composition, source, interstitial migration energy [kJ/mol]
"Nb (Snoek relaxation activation energy, 0.026% O, for O)", measured, 114.2
"AgCl (approximate, for Ag)", measured, 13